Reported measurements

## Os (at 8265 nm)
Measured results
refractive index: 2.9

## Fe2TiO5 (Cmcm, at 671 nm, pseudobrookite, natural crystal, middle principal value)
Measured results
refractive index: 2.4

## SrAl3(PO4)2(OH)5(H2O) (R-3m, at 589 nm, goyazite, natural, Brazil, in the basal plane)
Measured results
refractive index: 1.6

## Ca5(SiO4)2(CO3) (at 589 nm, spurrite, average for natural mineral, middle principal value)
Measured results
refractive index: 1.7

## GaAs (at 2000 nm, 293 K)
Measured results
refractive index: 3.4

## KI (at 426 nm, Tl-doped)
Measured results
refractive index: 1.7

## C (Fd-3m, diamond, average index)
Measured results
refractive index: 2.4

## GaP (film, at 700 nm, evaporated layer)
Measured results
refractive index: 3.2

## H7KCa2(PO4)4(H2O)2 (at 589 nm, middle principal value)
Measured results
refractive index: 1.5

## YFeO3 (at 569100 nm, orthoferrite, at 527 GHz, along b, 300 K)
Measured results
refractive index: 4.7

## SiO2 (amorphous, film, at 1300 nm)
Measured results
refractive index: 1.5

## CuPbAsO4OH (at 589 nm, least principal value)
Measured results
refractive index: 2